Measured properties

formula	refractive index (experimental)
ZnS (film, vapour-deposited film, visible light near 500 nm)	2.4
SiO2 (amorphous, film, within transparency range)	1.5
KTa0.5Nb0.5O3 (film, at 488 nm)	2.3
Al (film, at 700 nm)	1.5
LiAlSiO4 (at 589 nm, hexagonal, a = 5.27 Å cell, along c)	1.5
AgCl (at 600 nm, 297.05 K)	2.1
Cu2(AsO4)(OH) (at 589 nm, olivenite, natural, Chuquicamata, greatest principal value)	1.9
Tl2Mg(SeO4)2(H2O)6 (at 589 nm, Tutton's salt, least principal value)	1.6
SrS (extrapolated to infinite wavelength)	1.9
(NH4)2Ru(NO)(OH)Cl4 (least principal value)	1.8
CaCO3 (aragonite, listed as ordinary, greatest principal value)	1.7
Fe3(PO4)2(H2O)8 (at 589 nm, vivianite, single listed value)	1.6